Laboratory data

NdAlO3 (perovskite, at microwave frequency) | measured | static permittivity 22.3
ZrTiO4 (ceramic, disordered (high-temperature form), at 8.3 GHz, 94% dense, quenched, cation-disordered) | measured | static permittivity 42.4
GaN (P63mc, wurtzite) | measured | static permittivity 11.3
BaTiO3 (tetragonal perovskite, 293 K) | measured | static permittivity 1000
TiO2 (tetragonal, along c) | measured | static permittivity 170
K0.475Na0.475Li0.05Nb0.95Ta0.05O3 (ceramic, at 10 kHz, sintered ceramic) | measured | static permittivity 570
BaTiO3 (film, at 100 kHz, textured MOCVD film on Pt after poling above 65 kV/cm) | measured | static permittivity 100
CaTiO3 (microwave dielectric constant) | measured | static permittivity 170
SiO2 (α-quartz, constant stress, along a) | measured | static permittivity 4.58
NH4H2PO4 (z-cut, along c) | measured | static permittivity 15.3
KH2PO4 (unclamped (constant stress), in the basal plane, 298 K) | measured | static permittivity 42
TlBr (low temperature) | measured | static permittivity 35.1
KH2PO4 (at 1 kHz, along a, 298 K) | measured | static permittivity 44.3
SnO2 (approximate) | measured | static permittivity 10
ZnO (P63mc, wurtzite) | measured | static permittivity 8.75
LaMg0.5Sn0.5O3 (ceramic, microwave frequency) | measured | static permittivity 20
AlO(OH) (diaspore, at radio frequencies, along c) | measured | static permittivity 7.27
TiO2 (P42/mnm, rutile, at 3 GHz, 293 K) | measured | static permittivity 96
CdS (P63mc, wurtzite, along c) | measured | static permittivity 10.21
Pb0.92La0.08Zr0.637Ti0.343O3 (film, 1 kHz-1 MHz, low field) | measured | static permittivity 1500
YAlO3 (at 10 GHz) | measured | static permittivity 15.7
PbSO4 | measured | static permittivity 15.8
Y2BaCu0.6Mg0.4O5 (ceramic, at 12.9 GHz) | measured | static permittivity 7.4
Ca3ZnNb2O9 (ceramic, at microwave frequency) | measured | static permittivity 35